UP0.63Se0.37 (polycrystal) by measurement -> magnetic order ferromagnetic
Mn0.98Co1.02Ge (Pnma, polycrystal, orthorhombic TiNiSi type) by measurement -> magnetic order ferromagnetic
Pd2MnAl (B2) by measurement -> magnetic order antiferromagnetic
Er (conical spiral, net moment along c, low temperature) by measurement -> magnetic order ferromagnetic
TbRh1.1Sn3.6 by measurement -> magnetic order ferromagnetic
Fe2SiO4 (Pnma, olivine) by measurement -> magnetic order antiferromagnetic
Sm (hhc stacking) by measurement -> magnetic order antiferromagnetic
Pd0.9985Fe0.0015 by measurement -> magnetic order ferromagnetic
BiFeO3 (R3c, rhombohedral perovskite, G-type with long-period cycloidal modulation) by measurement -> magnetic order antiferromagnetic
SrCoO3 (Pm-3m, cubic perovskite) by measurement -> magnetic order ferromagnetic
NdSe by measurement -> magnetic order antiferromagnetic
TbB4 (P4/mbm, non-collinear, moments in the ab-plane) by measurement -> magnetic order antiferromagnetic